Ba (I, to Ba II, on up-stroke) was studied experimentally, and its transition pressure equals 53 kbar.

Fe (α, to ε phase, on up-stroke) was studied experimentally, and its transition pressure equals 112 kbar.

As measured, Bi (III, to Bi V, pressure calibration fixed point, 298 K) is found to have a transition pressure of 77 kbar.

As measured, FeSiO3 (pyroxene, disproportionation to A2BO4 spinel + stishovite, approximate, 1273 K) is found to have a transition pressure of 100 kbar.